The band gap is 2.2 eV for NaK3Sn3Se8 and 1.04 eV for K2Cu2Sn2Se6.